Measured properties

Mg1.7Fe0.22SiH0.16O4 (Fd-3m, hydrous ringwoodite (γ), adiabatic, Voigt-Reuss-Hill average) | measured | bulk modulus 176 GPa